Values from experiment

[experimental] Al2O3 (R-3c, α-Al2O3, Hill average of single-crystal constants, 298 K): transverse speed of sound = 6.402 km/s
[experimental] U: transverse speed of sound = 2.12 km/s
[experimental] BP (F-43m, zincblende, along [100]): transverse speed of sound = 7.3 km/s
[experimental] (Mn0.06Fe0.74Mg0.13Ca0.07)3Al2Si3O12 (Ia-3d, garnet, displacement along [1-10], along [110]): transverse speed of sound = 4.77 km/s
[experimental] Ag (isotropic solid, 293 K): transverse speed of sound = 1.59 km/s
[experimental] Dy: transverse speed of sound = 1.7 km/s
[experimental] TeO2 (tetragonal, Hill average from single-crystal constants, 298 K): transverse speed of sound = 1.83 km/s
[experimental] Mg2SiO4 (Pnma, polycrystal, α (olivine), 298 K): transverse speed of sound = 4.992 km/s
[experimental] CaCO3 (R-3c, calcite, average for zero-porosity isotropic aggregate): transverse speed of sound = 3.24 km/s
[experimental] SiO2 (quartz, isotropic polycrystalline average): transverse speed of sound = 4.09 km/s
[experimental] Mg1.8Fe0.2SiO4 (olivine, isotropic average, from elastic constants, 1500 K): transverse speed of sound = 4.38 km/s
[experimental] TiO2 (P42/mnm, rutile, displacement [010], along a): transverse speed of sound = 6.762 km/s
[experimental] SiO2 (α-quartz, adiabatic, Hill average from single-crystal elastic constants, 293 K): transverse speed of sound = 4.096 km/s
[experimental] KNiF3 (Pm-3m, cubic perovskite, isotropic Hill average of measured single-crystal elastic constants, 298 K): transverse speed of sound = 3.382 km/s
[experimental] (Mn0.06Fe0.74Mg0.13Ca0.07)3Al2Si3O12 (Ia-3d, garnet, displacement along [001], along [100]): transverse speed of sound = 4.62 km/s
[experimental] Y2O3 (polycrystal, cubic, 298 K): transverse speed of sound = 3.609 km/s